Ta (commercial purity, 298 K) by measurement -> density 16.6 g/cm³
In2Cl4 by measurement -> density 3.62 g/cm³
CaMg0.7Fe0.3(SiO3)2 (salite (monoclinic pyroxene), printed as specific gravity) by measurement -> density 3.3 g/cm³
Ti (given as specific gravity, 293 K) by measurement -> density 4.51 g/cm³